Q: What activation energy of diffusion has been measured for NbC0.97 (for C, 2500 to 3100 K)?
A: 94 kcal/mol.

Task: give the experimental result for Fe (Fm-3m, fcc, for Ni).
Answer: activation energy of diffusion 64 kcal/mol

Task: give the experimental result for Fe0.8959Si0.1041 (α, chemical interdiffusion, for Si, 1173 to 1373 K).
Answer: activation energy of diffusion 50.66 kcal/mol

Q: What activation energy of diffusion has been measured for Bi (for Bi, along c, 485 to 542 K)?
A: 31 kcal/mol.

Q: What activation energy of diffusion has been measured for Cu0.84Al0.16 (for Al)?
A: 54 kcal/mol.

Task: give the experimental result for Zn0.9915Ag0.0085 (for Zn, along c, 618 to 693 K).
Answer: activation energy of diffusion 22.07 kcal/mol

Task: give the experimental result for Cr0.51Fe0.49 (polycrystal, for Fe, 1313 to 1673 K).
Answer: activation energy of diffusion 74.6 kcal/mol

Task: give the experimental result for Y2O3 (chemical diffusion, oxidation of substoichiometric oxide in air, for O).
Answer: activation energy of diffusion 19.58 kcal/mol

Task: give the experimental result for Ti0.73Mo0.27 (beta, for O).
Answer: activation energy of diffusion 68 kcal/mol

Task: give the experimental result for Fe (for Bi).
Answer: activation energy of diffusion 85 kcal/mol

Q: What activation energy of diffusion has been measured for Zn0.996Cu0.004 (for Zn, in the basal plane)?
A: 26 kcal/mol.

Q: What activation energy of diffusion has been measured for Fe0.81V0.19 (polycrystal, for V, 1273 to 1723 K)?
A: 55.9 kcal/mol.

Task: give the experimental result for Ag0.9457Ge0.0543 (polycrystal, for Ag, 973 to 1123 K).
Answer: activation energy of diffusion 44.2 kcal/mol

Q: What activation energy of diffusion has been measured for Fe (Im-3m, α (bcc), for Au)?
A: 62 kcal/mol.

Task: give the experimental result for Co0.896Fe0.104 (polycrystal, fcc, for Co, 1333 to 1583 K).
Answer: activation energy of diffusion 55.9 kcal/mol

Task: give the experimental result for CoCr2O4 (for Cr, 1273 to 1673 K).
Answer: activation energy of diffusion 85 kcal/mol

Q: What activation energy of diffusion has been measured for Co0.896Fe0.104 (polycrystal, fcc, ferromagnetic, for Co, 1073 to 1283 K)?
A: 60 kcal/mol.

Q: What activation energy of diffusion has been measured for Fe (α, low-temperature process, for C)?
A: 19.8 kcal/mol.

Q: What activation energy of diffusion has been measured for Au0.97Ag0.03 (interdiffusion, for Ag)?
A: 38.5 kcal/mol.

Q: What activation energy of diffusion has been measured for Zr0.85Ca0.15O1.85 (for O)?
A: 28 kcal/mol.

Task: give the experimental result for Mo (volume self-diffusion, approximate value, for Mo).
Answer: activation energy of diffusion 100 kcal/mol

Task: give the experimental result for Ni (fcc, for Ni).
Answer: activation energy of diffusion 65.8 kcal/mol

Q: What activation energy of diffusion has been measured for Zn (240 C to melting point, for Zn, along c)?
A: 21.8 kcal/mol.

Q: What activation energy of diffusion has been measured for Ag (for Ag, 903 to 1283 K)?
A: 44.47 kcal/mol.

Task: give the experimental result for Pb0.999Ag0.001 (for Pb).
Answer: activation energy of diffusion 28 kcal/mol

Task: give the experimental result for Al0.5Ni0.5 (polycrystal, for In, 1273 to 1623 K).
Answer: activation energy of diffusion 58 kcal/mol

Q: What activation energy of diffusion has been measured for GeO2 (polycrystal, hexagonal, for O)?
A: 28.5 kcal/mol.

Task: give the experimental result for NaCl (Fm-3m, halite, for Na, 773 to 1023 K).
Answer: activation energy of diffusion 45.54 kcal/mol

Q: What activation energy of diffusion has been measured for Ge (for As)?
A: 55.6 kcal/mol.

Q: What activation energy of diffusion has been measured for Ag (volume diffusion, for Ag)?
A: 45 kcal/mol.

Q: What activation energy of diffusion has been measured for Al0.945Mg0.055 (polycrystal, for Al, 603 to 733 K)?
A: 27.7 kcal/mol.

Task: give the experimental result for Cr0.218Ni0.782 (for Cr).
Answer: activation energy of diffusion 59.5 kcal/mol